C (diamond, 298 K) by measurement -> heat capacity 6.113 J/(mol K)
Mn2O3 (298 K) by measurement -> heat capacity 98.72 J/(mol K)
TaC0.88 (ordered state, 298.16 K) by measurement -> heat capacity 35.82 J/(mol K)
Tl (mean over range, 273 to 373 K) by measurement -> heat capacity 26.6 J/(mol K)
Y2O3 by measurement -> heat capacity 103.1 J/(mol K)
TiAl (298 K) by measurement -> heat capacity 49.24 J/(mol K)
Re (mean over 0-100 C, 273 to 373 K) by measurement -> heat capacity 25.7 J/(mol K)
Se (99.999% Se, annealed at 130 C, 300.3 K) by measurement -> heat capacity 25.25 J/(mol K)
Si (mean over range, 273 to 373 K) by measurement -> heat capacity 20.6 J/(mol K)
Ni (specific heat relative to water = 1, historical 1819 measurement) by measurement -> heat capacity 25.42 J/(mol K)
P (white, 298 K) by measurement -> heat capacity 25.5 J/(mol K)
Ni (mean over 0-100 C, 273 to 373 K) by measurement -> heat capacity 26 J/(mol K)
Bi (mean over the range, 273 to 373 K) by measurement -> heat capacity 26.2 J/(mol K)
LiNO3 (298.15 K) by measurement -> heat capacity 80.12 J/(mol K)
Al (Fm-3m) by measurement -> heat capacity 24.36 J/(mol K)
Be by measurement -> heat capacity 17.35 J/(mol K)
Cu (fcc, 293 K) by measurement -> heat capacity 25.4 J/(mol K)
BeAl2O4 (chrysoberyl, 273 to 373 K) by measurement -> heat capacity 106.5 J/(mol K)
Sr (298 K) by measurement -> heat capacity 25.51 J/(mol K)
Te (hexagonal) by measurement -> heat capacity 26 J/(mol K)
ZnCO3 (298 K) by measurement -> heat capacity 80.17 J/(mol K)
MgAl5.2O8.8 (Fd-3m, spinel, 298 K) by measurement -> heat capacity 244 J/(mol K)
Al2O3 (R-3c, sapphire, 298.1 K) by measurement -> heat capacity 79.13 J/(mol K)
NaCN (298 K) by measurement -> heat capacity 70 J/(mol K)